Q: What unit cell has been measured for SmRu2?
A: a = 7.58 Å.

Q: What unit cell has been measured for Cs4Th(NCS)8(H2O)2?
A: a = 13.52 Å, b = 13.696 Å, c = 16.226 Å.

Task: give the experimental result for H2O (hexagonal ice, larger cell holding 12 H2O).
Answer: unit cell a = 7.84 Å, c = 7.37 Å

Q: What unit cell has been measured for Li4SiO4 (α, 298 K)?
A: a = 11.556 Å, b = 6.099 Å, c = 16.73 Å.

Q: What unit cell has been measured for Li2WO4 (R-3, phenakite type)?
A: a = 14.361 Å, c = 9.602 Å.

Q: What unit cell has been measured for ThC2 (Cg, monoclinic)?
A: b = 4.24 Å.

Task: give the experimental result for Cs2NaFeF6 (6L elpasolite, low-temperature K2LiAlF6 type, metastable high-pressure form I).
Answer: unit cell a = 6.241 Å, c = 15.22 Å

Q: What unit cell has been measured for CuCl (high-temperature form, above 412 C)?
A: a = 3.91 Å, c = 6.42 Å.

Task: give the experimental result for UIr2 (Fd-3m, C15).
Answer: unit cell a = 7.495 Å

Task: give the experimental result for Li3V2(PO4)3 (monoclinic, P21/n setting).
Answer: unit cell a = 8.607 Å, b = 12.045 Å, c = 8.599 Å

Q: What unit cell has been measured for FeBe5 (MgCu2 type (C15), A sites partly occupied by Be)?
A: a = 5.88 Å.

Q: What unit cell has been measured for Co(OH)1.5Cl0.5 (α, CdI2 type)?
A: a = 3.22 Å.

Q: What unit cell has been measured for Nd (α (hcp))?
A: a = 3.657 Å, c = 11.8 Å.

Task: give the experimental result for YFe10.5V1.5N (I4/mmm, ThMn12 type).
Answer: unit cell a = 8.61 Å, c = 4.79 Å

Q: What unit cell has been measured for Mg(BO2)2(H2O)3 (P42/m, pinnoite)?
A: a = 7.617 Å, c = 8.19 Å.

Q: What unit cell has been measured for Nd(OH)2Cl (1s monoclinic)?
A: c = 6.805 Å.

Task: give the experimental result for RhSe2.5 (Pa-3, pyrite, 71.4 at.% Se).
Answer: unit cell a = 5.985 Å

Q: What unit cell has been measured for Pb2(TeO3)(SO4) (adanite, monoclinic)?
A: c = 9.352 Å.

Task: give the experimental result for RuTe2Cl12 (orthorhombic).
Answer: unit cell a = 13.73 Å, b = 8.16 Å, c = 8.79 Å

Q: What unit cell has been measured for CdTiO3 (orthorhombic perovskite)?
A: a = 5.348 Å, b = 5.417 Å, c = 7.615 Å.

Task: give the experimental result for MgF2 (tP6).
Answer: unit cell a = 4.62 Å

Task: give the experimental result for Hg5Ga2Te8 (298 K).
Answer: unit cell a = 6.235 Å

Q: What unit cell has been measured for MnGaF5 (α, MnCrF5 type)?
A: a = 15.43 Å, b = 7.41 Å, c = 6.26 Å.

Task: give the experimental result for Co2HfAl (Heusler).
Answer: unit cell a = 6.045 Å